{"formula": "FeIn2S4 (octahedral Fe2+, for Fe, 298 K)", "source": "measured", "quadrupole splitting [mm/s]": 3.27}
{"formula": "Ru(NH3)5(NO)Cl3(H2O) (half e2qQ of the excited state, for Ru, 4.2 K)", "source": "measured", "quadrupole splitting [mm/s]": 0.39}
{"formula": "Fe2O3 (R-3c, α, for Fe, 300 K)", "source": "measured", "quadrupole splitting [mm/s]": 0.4}
{"formula": "FeS2 (Pnnm, marcasite, natural sample, for Fe, 298 K)", "source": "measured", "quadrupole splitting [mm/s]": 0.503}
{"formula": "Li0.83FePS3 (Fe(A) site, as in host, for Fe, 298 K)", "source": "measured", "quadrupole splitting [mm/s]": 1.56}
{"formula": "BaFeSi4O10 (gillespite, square planar Fe2+ site, for Fe)", "source": "measured", "quadrupole splitting [mm/s]": 0.51}
{"formula": "Fe1.125Te (Fe1 site, first coordination ring around Fe2, three-site fit, for Fe, 298 K)", "source": "measured", "quadrupole splitting [mm/s]": 0.42}
{"formula": "BaFe11MnO19 (hexaferrite, 2a site, for Fe, 80 K)", "source": "measured", "quadrupole splitting [mm/s]": 0.57}
{"formula": "FeAsS (arsenopyrite, natural mineral, for Fe)", "source": "measured", "quadrupole splitting [mm/s]": 1.06}
{"formula": "XeF4 (solid, 39.58 keV 129Xe resonance, for Xe, 4.2 K)", "source": "measured", "quadrupole splitting [mm/s]": 41.04}
{"formula": "CaFe3Si2O8(OH) (ilvaite, Fe(II) on A site, for Fe, 190 K)", "source": "measured", "quadrupole splitting [mm/s]": 2.5}
{"formula": "Fe2O3 (hematite, magnetic sextet, printed negative; natural hematite in thermally altered shale, for Fe, 298 K)", "source": "measured", "quadrupole splitting [mm/s]": 0.23}
{"formula": "FeNi2S4 (Fd-3m, thiospinel (violarite), low-spin octahedral Fe2+, for Fe, 77 K)", "source": "measured", "quadrupole splitting [mm/s]": 0.64}
{"formula": "Cu0.5Co0.5Fe2O4 (Fd-3m, powder, spinel, B site, magnetic sextet, for Fe, 298 K)", "source": "measured", "quadrupole splitting [mm/s]": 0.0608}
{"formula": "CaLaBa(Cu0.95Fe0.05)3O7 (P4/mmm, polycrystal, tetragonal, species G, fresh sample, for Fe, 298 K)", "source": "measured", "quadrupole splitting [mm/s]": 0.58}
{"formula": "Fe3O4 (Fd-3m, magnetite, 461 kOe sextet, stoichiometric, for Fe, 298 K)", "source": "measured", "quadrupole splitting [mm/s]": 0.1}
{"formula": "FeSi2 (β, site II, 57Co-doped source experiment, local distortion by Co, for Fe)", "source": "measured", "quadrupole splitting [mm/s]": 0.42}
{"formula": "SnO (red, for Sn)", "source": "measured", "quadrupole splitting [mm/s]": 2.2}
{"formula": "Fe2F5(H2O)2 (Fe2+ site, for Fe, 295 K)", "source": "measured", "quadrupole splitting [mm/s]": 2.5}
{"formula": "Be3Al2Si6O18 (beryl, dilute Fe2+ impurity, octahedral site, for Fe, 4 K)", "source": "measured", "quadrupole splitting [mm/s]": 2.7}
{"formula": "Eu0.4Gd0.6FeO3 (for Fe, 298 K)", "source": "measured", "quadrupole splitting [mm/s]": 0.03}
{"formula": "FeGa2O4 (Fd-3m, spinel, black, 48 h in vacuum at 1000 °C, for Fe, 300 K)", "source": "measured", "quadrupole splitting [mm/s]": 1.3}
{"formula": "Fe1.56Al0.44(SO4)3 (powder, mikasaite, natural mineral, for Fe, 77 K)", "source": "measured", "quadrupole splitting [mm/s]": 0.36}
{"formula": "NdIr2 (for Ir)", "source": "measured", "quadrupole splitting [mm/s]": 3.82}
{"formula": "RbFeF3 (for Fe, 98.4 K)", "source": "measured", "quadrupole splitting [mm/s]": 0.064}
{"formula": "(Ca0.98Na0.03)(Mg0.68Al0.16Fe0.10Ti0.04)(Si1.77Al0.23)O6 (C2/c, powder, diopside, Fe3+, average of distribution, for Fe, 470 K)", "source": "measured", "quadrupole splitting [mm/s]": 0.94}
{"formula": "RbFeF3 (for Fe, 88.2 K)", "source": "measured", "quadrupole splitting [mm/s]": 0.147}
{"formula": "Na2TeO3 (for Te, 80 K)", "source": "measured", "quadrupole splitting [mm/s]": 6.65}
{"formula": "CuFeS2 (chalcopyrite, for Fe, 295 K)", "source": "measured", "quadrupole splitting [mm/s]": 0.012}
{"formula": "FeCO3 (siderite, for Fe, 295 K)", "source": "measured", "quadrupole splitting [mm/s]": 1.8}
{"formula": "FeSi2 (β, site a; milled and annealed, for Fe, 300 K)", "source": "measured", "quadrupole splitting [mm/s]": 0.53}
{"formula": "Ca2AlFeO5 (powder, brownmillerite, magnetic site 2 (smaller field), for Fe, 298 K)", "source": "measured", "quadrupole splitting [mm/s]": 0.73}